Laboratory data

## AgBiSe2 (P-3m1, hexagonal, 298 K)
Lab-measured results
unit cell: a = 4.18 Å, c = 19.67 Å

## NdNiSn (TiNiSi type)
Lab-measured results
unit cell: a = 7.39 Å, b = 4.54 Å, c = 7.69 Å

## BaCr5Fe7O19 (P63/mmc, ceramic, M-type hexagonal)
Lab-measured results
unit cell: a = 5.85 Å, c = 22.85 Å

## NiAl2O4 (Fd-3m, spinel, quenched from 1473 K)
Lab-measured results
unit cell: a = 8.05 Å

## BaAl2Si3O10(H2O)4 (edingtonite, orthorhombic, natural mineral, Böhlet Mine)
Lab-measured results
unit cell: a = 9.55 Å, b = 9.66 Å, c = 6.52 Å

## Ba4.5Nd9Ti18O54
Lab-measured results
unit cell: a = 22.35 Å, b = 12.2 Å, c = 7.69 Å

## DyFeAsO0.9F0.1 (P4/nmm, ZrCuSiAs type, F content approximate)
Lab-measured results
unit cell: a = 3.84 Å, c = 8.28 Å

## Ni12P5 (I4/m, Ni12P5 type, LT, annealed at 850 °C, in Ni-P-Sn multiphase sample)
Lab-measured results
unit cell: a = 8.65 Å

## NiCO3 (R-3c, calcite type, 299 K)
Lab-measured results
unit cell: a = 4.6 Å, c = 14.72 Å

## PbFe12O19 (P63/mmc, magnetoplumbite)
Lab-measured results
unit cell: c = 23.07 Å

## Sr (bcc, 887 K)
Lab-measured results
unit cell: a = 4.85 Å

## Mn11Sn3
Lab-measured results
unit cell: a = 5.66 Å, c = 4.52 Å

## (SnSe)2.3VSe2 (film, VSe2 sublattice of misfit layer compound)
Lab-measured results
unit cell: a = 3.46 Å

## Cr3B4 (Ta3B4 type)
Lab-measured results
unit cell: a = 2.99 Å, b = 13.02 Å, c = 2.95 Å

## NaCeF4 (P-6, hexagonal, low-temperature)
Lab-measured results
unit cell: a = 6.13 Å, c = 3.78 Å

## RhPb2 (I4/mcm, CuAl2 type)
Lab-measured results
unit cell: c = 5.83 Å